Experimental results

composition, source, magnetic order
V2O3 (low-temperature insulating), experimental, antiferromagnetic
Tb(OH)3 (1.3 K), experimental, ferromagnetic
"NdMnO3 (A-type, Mn sublattice)", experimental, antiferromagnetic
CoCs3Br5, experimental, antiferromagnetic
Gd2RhSi3 (AlB2-derived hexagonal), experimental, antiferromagnetic
"FeF3 (R-3c, rhombohedral, canted, weak ferromagnet)", experimental, antiferromagnetic
"ErAlGa (P6/mmm, AlB2 type)", experimental, antiferromagnetic
DyFeO3 (below reorientation transition near 40 K; weak ferromagnet above), experimental, antiferromagnetic
"MnO2 (tetragonal, rutile)", experimental, antiferromagnetic
"CsMnBr3 (P63/mmc, CsNiCl3 type, triangular in basal plane, antiferromagnetic along c)", experimental, antiferromagnetic
ErRh1.1Sn3.6, experimental, ferromagnetic
"LaFeO3 (Pnma, orthorhombic perovskite, canted, with weak ferromagnetism)", experimental, antiferromagnetic